As measured, Ca (at STP) is found to have a density of 1.55 g/cm³.

As measured, KOH (specific gravity) is found to have a density of 2.1 g/cm³.

As measured, Sc2(SeO4)3 (P21/c, monoclinic) is found to have a density of 3.37 g/cm³.

Al2O3 (1800 K) was studied experimentally, and its density equals 3.823 g/cm³.

As measured, FeCr2O4 (Fd-3m, chromite, spinel) is found to have a density of 5 g/cm³.

As measured, Si3N4 (α, theoretical density from lattice) is found to have a density of 3.188 g/cm³.

Na2ZnSn2S6 (orthorhombic, calculated from X-ray cell) was studied experimentally, and its density equals 3.231 g/cm³.

As measured, CaMg(CO3)2 (R-3, dolomite, from specific gravity) is found to have a density of 2.85 g/cm³.

Cu3TbTe3 (P-3, trigonal) was studied experimentally, and its density equals 7.252 g/cm³.

As measured, InBr2 (298 K) is found to have a density of 4.22 g/cm³.

As measured, Na2Li10MnNb12O38(H2O)44 (trigonal, 273 to 277 K) is found to have a density of 2.41 g/cm³.

As measured, Na6Au2O6 (P42/mnm) is found to have a density of 5.2 g/cm³.

As measured, Al2O3 (corundum (sapphire), pale red gem) is found to have a density of 3.99 g/cm³.

As measured, Al2O3 (ceramic, hot pressed, 99.9% dense) is found to have a density of 3.97 g/cm³.

As measured, Bi0.8Eu0.2FeO3 (ceramic, X-ray density, nominal composition, minor impurity phases present) is found to have a density of 8.421 g/cm³.

As measured, SiBr4 (202 K) is found to have a density of 3.292 g/cm³.

As measured, C (Fd-3m, diamond, natural) is found to have a density of 3.5 g/cm³.

Fe2AlAl3(OH)4O2(SiO4)2 (chloritoid) was studied experimentally, and its density equals 3.619 g/cm³.

As measured, Na2CaMg5Si8O22F2 (fluor-richterite) is found to have a density of 3.033 g/cm³.

Pb(OH)2 was studied experimentally, and its density equals 5.69 g/cm³.

AlPO4 (berlinite) was studied experimentally, and its density equals 2.64 g/cm³.

Ca3TaAl3Si2O14 (langasite type, 298 K) was studied experimentally, and its density equals 4.04 g/cm³.

As measured, PbSeO3 (molybdomenite) is found to have a density of 7.07 g/cm³.

As measured, NaBr (300 K) is found to have a density of 3.202 g/cm³.

U (powder, β, tetragonal, X-ray density, 993 K) was studied experimentally, and its density equals 18.11 g/cm³.

BePo (F-43m, sphalerite) was studied experimentally, and its density equals 7.3 g/cm³.

As measured, Cd (polycrystal, cast specimen) is found to have a density of 8.62 g/cm³.

As measured, Yb3Fe5O12 (Ia-3d, garnet, theoretical density from lattice constant) is found to have a density of 7.082 g/cm³.

(BH2NH2)3 (orthorhombic, 298 K) was studied experimentally, and its density equals 0.96 g/cm³.

As measured, K3Fe(CN)6 (monoclinic) is found to have a density of 1.89 g/cm³.

As measured, Pb2SO5 (lanarkite, specific gravity) is found to have a density of 6.92 g/cm³.

As measured, PbBr2 is found to have a density of 6.6 g/cm³.